Laboratory data

In the laboratory, MgO (film, MBE film, with GaN, GaN's edge is higher) shows a size of the valence band offset of 1.2 eV. According to lab measurements, Si3N4 (amorphous, film, (001) face, face is that of the Si substrate, with Si) has a size of the valence band offset of 1.6 eV. According to lab measurements, Zn0.94Ge0.94Ga0.12N2 (film, MOCVD-grown heterojunction, with GaN, Zn0.94Ge0.94Ga0.12N2's edge is higher) has a size of the valence band offset of 1.3 eV. According to lab measurements, In0.53Ga0.47As (with InP, In0.53Ga0.47As's edge is higher) has a size of the valence band offset of 0.4 eV. In the laboratory, SiO2 (amorphous, film, (100) face, with Si) shows a size of the valence band offset of 4.5 eV. In the laboratory, GaAs (with ZnSe, GaAs's edge is higher) shows a size of the valence band offset of 0.96 eV. In the laboratory, ZnSe (approximate, Zn-rich growth conditions, with GaAs, GaAs's edge is higher) shows a size of the valence band offset of 1 eV. According to lab measurements, (Al0.35Ga0.65)2O3 (film, Al2O3 deposited by ALD, with Al2O3, (Al0.35Ga0.65)2O3's edge is higher) has a size of the valence band offset of 0.28 eV.